Task: give the experimental result for GeSe0.7Te0.3 (hexagonal, 655 K).
Answer: unit cell a = 3.848 Å, c = 15.74 Å